Researchers measured AgBr (Cd2+ impurity, saturation value at 2-4 mol% Cd, approximate fit, for Cd, 473 to 673 K) and found that its activation energy of diffusion is 0.7152 eV.

Researchers measured Re (for C, 1573 to 2073 K) and found that its activation energy of diffusion is 2.2983 eV.

When Zr (α (hcp), for Zr) is measured, the activation energy of diffusion is 3.17 eV.

Researchers measured Li2SO4 (fcc, for Li) and found that its activation energy of diffusion is 0.34 eV.

When NaCl (Fm-3m, NaCl structure, for Cl, 653 to 993 K) is measured, the activation energy of diffusion is 2.55 eV.

Researchers measured NaCl (intrinsic region, for Cl) and found that its activation energy of diffusion is 2.14 eV.

When InP (for P) is measured, the activation energy of diffusion is 5.64 eV.

Researchers measured Si0.9Ge0.1 (unstrained, for Ge) and found that its activation energy of diffusion is 4.7 eV.

When GaAs (for S) is measured, the activation energy of diffusion is 1.86 eV.

Researchers measured Fe0.87Ga0.13 (carbon jumps, from Snoek-type relaxation peak, for C) and found that its activation energy of diffusion is 0.92 eV.

When Cd0.74Mn0.26Te (Te2-saturated vapour, for Mn, 723 to 1073 K) is measured, the activation energy of diffusion is 2.16 eV.

Researchers measured Mg2SiO4 (MgO buffered, all directions together, for Si, 1523 to 1793 K) and found that its activation energy of diffusion is 3.32 eV.